Values from experiment

formula, source, unit cell
Ag2Zn2(MoO4)3, measured, "a = 6.992 Å, b = 8.712 Å, c = 10.818 Å"
"VC0.73 (Fm-3m, fcc (B1), vanadium-rich phase limit)", measured, a = 4.131 Å
"CdIn2S4 (F-43m, spinel, 300 K)", measured, a = 10.818 Å
"HoP (Fm-3m, powder, NaCl type)", measured, a = 5.627 Å
SnNi2.87Te2 (hexagonal), measured, "a = 3.997 Å, c = 15.82 Å"
"LaSb (Fm-3m, NaCl type (B1))", measured, a = 6.48 Å
CdCr1.49Ti0.59Se4 (cubic), measured, a = 10.75 Å
LaOFeAs (298 K), measured, c = 8.739 Å
"Ag11In4Sb57Te28 (R-3m, A7, initial phase before compression)", measured, "a = 4.307 Å, c = 11.214 Å"
"Sr9Mg(PO4)6(PO3(OH)) (R3c, strontiowhitlockite)", measured, "a = 10.644 Å, c = 39.54 Å"
"B13O2 (R-3m, B4C type, rhombohedral, hexagonal axes; originally described as B7O)", measured, "a = 5.37 Å, c = 12.31 Å"
Ba2MgCoF9 (tetragonal), measured, "a = 20.631 Å, c = 15.316 Å"
Na2Mo6Te6 (P63/m), measured, "a = 9.23 Å, c = 4.6 Å"
"BaBiO3 (type 1 polymorph, monoclinic I2/m, synthesized or heat treated below 800 C, 298 K)", measured, "a = 6.18 Å, b = 6.134 Å, c = 8.663 Å"
"Ir2Be17 (P6/mmm, hexagonal)", measured, "a = 4.193 Å, c = 10.89 Å"
"(NH3)2(H2O) (orthorhombic, 178 K)", measured, "a = 8.41 Å, b = 8.41 Å, c = 5.33 Å"
H3Co(CN)6 (trigonal), measured, "a = 6.43 Å, c = 5.7 Å"
BaBi2Nb2O9, measured, "a = 5.533 Å, c = 25.55 Å"
P3N3Cl6 (orthorhombic), measured, "a = 12.99 Å, b = 14.09 Å, c = 6.19 Å"
Cs2CuCl4, measured, "a = 9.72 Å, b = 7.66 Å, c = 12.36 Å"
"Ba0.58Ti2.84Al1.16O8 (hollandite, tetragonal)", measured, "a = 9.946 Å, c = 2.923 Å"
NiB (orthorhombic), measured, "a = 2.936 Å, b = 7.38 Å, c = 2.968 Å"
NpF3 (D0_6), measured, "a = 4.11 Å, c = 7.27 Å"
"Hg3S2Cl2 (α (corderoite), body-centred cubic)", measured, a = 8.94 Å
"V3Si (Pm-3n, A15 (beta-W type))", measured, a = 4.721 Å
BaBePO4F (babefphite), measured, "a = 6.93 Å, b = 16.74 Å, c = 6.93 Å"
"Gd (high-temperature form above 1262 C, structure uncertain)", measured, a = 4.06 Å
"K9Ga9Si27O72 (P6/mmm, powder, zeolite L, dehydrated)", measured, "a = 18.58 Å, c = 7.489 Å"
DyBa2Cu3O7 (orthorhombic 123), measured, c = 11.673 Å
"Co0.734Ta0.266 (P63/mmc, γ-Co2Ta, MgNi2 type, Co-rich Laves phase, 52.7 wt% Ta)", measured, "a = 4.7 Å, c = 15.42 Å"
NaCa2B9O14(OH)4(H2O)2 (studenitsite), measured, "a = 11.499 Å, b = 12.588 Å, c = 10.53 Å"
"BiNi (P63/mmc, NiAs type)", measured, "a = 4.072 Å, c = 5.345 Å"